{"formula": "Mg3.5Al9Si1.5O20 (P21/c, sapphirine, natural crystal, about 4% of Mg replaced by Fe)", "source": "lab-measured", "density [g/cm³]": 3.486}
{"formula": "Ni (purity above 98%)", "source": "lab-measured", "density [g/cm³]": 8.9}